Values from experiment

Gd (298 K) by measurement -> Poisson's ratio 0.26
CuCl (F-43m, zincblende, Hill average from single-crystal stiffnesses) by measurement -> Poisson's ratio 0.396
CaF2 (fluorite) by measurement -> Poisson's ratio 0.29
C (Fd-3m, diamond, isotropic solid, 298 K) by measurement -> Poisson's ratio 0.07
Cr (298 K) by measurement -> Poisson's ratio 0.201
SiC (ceramic, pressureless sintered, <1% foreign phase) by measurement -> Poisson's ratio 0.16
MnO (polycrystal, cubic, 293 K) by measurement -> Poisson's ratio 0.313
GaP (along [100]) by measurement -> Poisson's ratio 0.31
SiO2 (amorphous, 298 K) by measurement -> Poisson's ratio 0.16
Si (film, polysilicon, first set, 298 K) by measurement -> Poisson's ratio 0.219
SiO2 (quartz, -S12/S11, stress along a, strain in basal plane, along a, 298 K) by measurement -> Poisson's ratio 0.14
Ba (Im-3m, polycrystal, bcc, derived from measured elastic moduli) by measurement -> Poisson's ratio 0.28
B4C (ceramic, density 2.516 g/cm3) by measurement -> Poisson's ratio 0.164
SiC (α, wurtzite) by measurement -> Poisson's ratio 0.16
BN (hexagonal (h-BN)) by measurement -> Poisson's ratio 0.2
MgO (cubic) by measurement -> Poisson's ratio 0.19